Experimental results

According to lab measurements, MnO (Fm-3m, NaCl type) has a Néel temperature of 117.9 K.
In the laboratory, FeF3 (Fd-3m, pyrochlore, approximate) shows a Néel temperature of 20 K.
According to lab measurements, CrSBr (FeOCl type, bulk, A-type) has a Néel temperature of 132 K.
In the laboratory, Pb3Fe2TeO9 (perovskite) shows a Néel temperature of 370 K.